Al6O7(SiO3)2 (at 589 nm, greatest principal value) was studied experimentally, and its refractive index equals 1.654.

As measured, KHF2 (at 589 nm, along c) is found to have a refractive index of 1.342.

As measured, (ZrO2)0.92(Y2O3)0.08 is found to have a refractive index of 2.194.

As measured, C (at 1000 nm, graphite, in the basal plane, 298 K) is found to have a refractive index of 3.1987.

SiC (at 589 nm, hexagonal, least principal value) was studied experimentally, and its refractive index equals 2.648.

Ge (amorphous, film, in infrared transparent range) was studied experimentally, and its refractive index equals 4.4.

As measured, C (film, at 550 nm, indicative) is found to have a refractive index of 1.838.

MgSiO3 (at 589 nm, enstatite, birefringent, single value) was studied experimentally, and its refractive index equals 1.65.

As measured, Bi4(GeO4)3 (at 589 nm) is found to have a refractive index of 2.1077.

MnSiO3 (at 589 nm, rhodonite, greatest principal value) was studied experimentally, and its refractive index equals 1.744.

Ca4(OH)2Si6O15(H2O)3 (at 589 nm, gyrolite, along c) was studied experimentally, and its refractive index equals 1.536.

As measured, MgF2 (polycrystal, at 5000 nm) is found to have a refractive index of 1.3374.

As measured, ZrO2 (P21/c, at 589 nm, baddeleyite, natural mineral, middle principal value) is found to have a refractive index of 2.19.

As measured, SiO (amorphous, at 413.3 nm) is found to have a refractive index of 2.116.

NaAl4Fe7(PO4)5(PMo12O40)(OH)16(H2O)56 (at 589 nm, paramendozavilite, middle principal value) was studied experimentally, and its refractive index equals 1.71.

AlPO4(H2O)2 (at 589 nm, least principal value) was studied experimentally, and its refractive index equals 1.565.